Task: give the experimental result for Ti (300 K).
Answer: thermal conductivity 18 W/(m K)